Values from experiment

ZnV2O4 (spinel) by measurement -> magnetic order antiferromagnetic
MnCO3 (R-3c, calcite) by measurement -> magnetic order antiferromagnetic
Fe1.67Ge (P63/mmc, B8_2 (Ni2In type), β, canted) by measurement -> magnetic order ferrimagnetic
Cu50Mn25Al21Ga4 (Fm-3m, polycrystal, Cu2MnAl type Heusler, ribbon) by measurement -> magnetic order ferromagnetic
CeFeO3 (orthorhombic perovskite, canted) by measurement -> magnetic order antiferromagnetic
NiMnO3 (ilmenite) by measurement -> magnetic order ferrimagnetic
LiCrO2 (R-3m, ordered rock salt, 120° spin order, triangular lattice) by measurement -> magnetic order antiferromagnetic
CoPS3 (zigzag) by measurement -> magnetic order antiferromagnetic